Table 1. Band gap of some solids
Material	Eg (eV)
TaTe4	0
Sr2Ta2O7	4.6